Measurements on Ca5(PO4)3OH (apatite, 298 K) yield a density of 3.146 g/cm³.
By experiment, one obtains for SiC (84R) a density of 3.21 g/cm³.
Measurements on V7S8 (P3221, eliopoulosite, from X-ray cell and empirical formula with minor Ni, Fe, Co, Mo) yield a density of 4.545 g/cm³.
By experiment, one obtains for SiB6 a density of 2.3 g/cm³.
By experiment, one obtains for TlSbTe2 (R-3m) a density of 7.34 g/cm³.
By experiment, one obtains for MnSO4(H2O)7 (mallardite) a density of 1.846 g/cm³.
By experiment, one obtains for CaCl2 (293 K) a density of 2.26 g/cm³.
By experiment, one obtains for Mg(BH4)2 (Fddd, β) a density of 0.76 g/cm³.
Measurements on K4Fe(CN)6(H2O)3 (monoclinic, 298 K) yield a density of 1.85 g/cm³.
Measurements on TiAl (γ) yield a density of 3.8 g/cm³.
By experiment, one obtains for AlPO4(H2O)2 (variscite) a density of 2.56 g/cm³.
Measurements on SnO2 (rutile) yield a density of 6.95 g/cm³.